{"formula": "CaCu3Ti4O12 (complex perovskite, indirect)", "source": "measured", "band gap [eV]": 1.27}
{"formula": "CrSi2 (P6222, film, C40)", "source": "measured", "band gap [eV]": 0.27}
{"formula": "AlSb (F-43m, zincblende)", "source": "measured", "band gap [eV]": 1.65}
{"formula": "In2Te3 (defect zincblende)", "source": "measured", "band gap [eV]": 1.12}
{"formula": "CdSe (P63mc, wurtzite, direct, 300 K)", "source": "measured", "band gap [eV]": 1.75}
{"formula": "TiO2 (direct, 300 K)", "source": "measured", "band gap [eV]": 3.0}
{"formula": "YbS (approximate)", "source": "measured", "band gap [eV]": 1.0}
{"formula": "GaAs (F-43m, zincblende, direct, 0 K)", "source": "measured", "band gap [eV]": 1.52}